composition	heat capacity (experimental) [J/(mol K)]
Y2.7Yb0.3Al5O12 (garnet, 10 at% Yb-doped, approximate)	390
NbO2 (α, 298.15 K)	57.48
MoSi2 (298.15 K)	64.85
IrO2 (298.15 K)	60